composition & method & formation enthalpy [kJ/mol] \\
\hline
NbC (Fm-3m, rock-salt, 298 K) & experiment & -141 \\
Pb0.7In0.3 (solid solution from solid In and solid Pb, 315 K) & experiment & 1 \\